Pb₃Nb₂O₈
Forbidden gap: 2.72 eV

Yb₂O₃
Forbidden gap: 4.9 eV